Table 4. Band gap of some solids
Material	Eg (eV)
AgIO₄	1.69
Cs₂SnI₂Cl₂	2.62